Measured properties

When CaCd2P2 (P-3m1, CaAl2Si2 type, for Cd-P) is measured, the bond length is 2.62 Å.

When TlPd5As (P4/mmm, powder, tetragonal, for Pd-As) is measured, the bond length is 2.45 Å.

Researchers measured Zn(NCS)2 (P-1, β, for Zn-N) and found that its bond length is 1.96 Å.

Researchers measured Sr2P6O17 (P21, mean for the other of two Sr sites (coordination 7 and 8), for Sr-O) and found that its bond length is 2.62 Å.

When Fe2SiO4 (Fd-3m, spinel, for Fe-O, 293 K) is measured, the bond length is 2.138 Å.

Researchers measured NiAs (P63/mmc, NiAs type, for Ni-As) and found that its bond length is 2.439 Å.

When Na2Pd(CN)4(H2O)3 (ion 1, C3 site, uncorrected for thermal motion, for Pd-C) is measured, the bond length is 2.033 Å.

Researchers measured TiO2 (Pbca, brookite, average of the six Ti-O bonds, for Ti-O, 898 K) and found that its bond length is 1.968 Å.

Researchers measured NaAlSi3O8 (low albite, mean over T2O tetrahedron, Tiburon, for Si-O) and found that its bond length is 1.614 Å.

Researchers measured Zr70Ni10Pt20 (icosahedral quasicrystal, for Zr-Pt) and found that its bond length is 2.87 Å.

Researchers measured CaMgSi2O6 (C2/c, diopside, Si-O(3) bond, shorter, for Si-O) and found that its bond length is 1.66 Å.

When PbCl4 (intramolecular bond in molecular crystal, for Pb-Cl) is measured, the bond length is 2.362 Å.